For Rb0.25WO3, the band gap is zero. Another example is niobium dioxide (NbO2), with a band gap of 0.88 eV.